Measured properties

- CdS (P63mc, wurtzite, 300 K): electron mass (experimental) 0.21 m_e
- Sb2Se3 (Pnma): electron mass (experimental) 2.2 m_e
- SiC (P63mc, 4H, density-of-states, one valley): electron mass (experimental) 0.37 m_e
- InSb (at liquid helium temperature, parabolic band analysis): electron mass (experimental) 0.015 m_e
- CaO (polaron, 700 to 800 K): electron mass (experimental) 0.68 m_e
- GaSb (Γ conduction band minimum): electron mass (experimental) 0.039 m_e
- AgBr: electron mass (experimental) 0.29 m_e
- CdS (bare mass, polaron effect removed, B parallel to c, in the basal plane): electron mass (experimental) 0.17 m_e
- PbBi4Te7 (effective carrier mass, strongly degenerate n-type, 298 K): electron mass (experimental) 0.29 m_e
- GaP (F-43m, zinc blende, density-of-states): electron mass (experimental) 1 m_e
- Ge (Fd-3m, diamond, density-of-states mass, per valley): electron mass (experimental) 0.22 m_e
- CdS (P63mc, wurtzite, 300 K): electron mass (experimental) 0.2 m_e
- Si (Fd-3m, diamond, single averaged value): electron mass (experimental) 1.1 m_e
- InP (conduction band edge): electron mass (experimental) 0.073 m_e
- GaAs (band mass without polaron enhancement): electron mass (experimental) 0.067 m_e
- Si (Fd-3m, diamond, 298 K): electron mass (experimental) 1.1 m_e
- GaP (300 K): electron mass (experimental) 0.34 m_e
- InAs (F-43m, zincblende, density-of-states, 77 K): electron mass (experimental) 0.023 m_e
- AlAs (density-of-states, X minimum): electron mass (experimental) 0.71 m_e
- AlSb (parallel to [100], corrected for nonparabolicity, longitudinal): electron mass (experimental) 1.8 m_e
- InAs (band-edge mass): electron mass (experimental) 0.023 m_e
- Hg0.807Cd0.193Te (3.5e+15 carriers per cm³, at Fermi level, degenerate n-type, 77 K): electron mass (experimental) 0.0085 m_e
- P (black phosphorus, orthorhombic, along zigzag): electron mass (experimental) 1 m_e
- GaN (α, Γ conduction band minimum): electron mass (experimental) 0.21 m_e